Values from experiment

As measured, Si (Fd-3m, diamond) is found to have a microindentation hardness of 1808 kgf/mm².

C0.5H0.5 (amorphous, film, a-C:H, rf-PECVD) was studied experimentally, and its microindentation hardness equals 1200 kgf/mm².

FeTiO3 (ilmenite, natural mineral, mean value) was studied experimentally, and its microindentation hardness equals 611 kgf/mm².

Ni (film, deposited at 260 °C, 298 K) was studied experimentally, and its microindentation hardness equals 450 kgf/mm².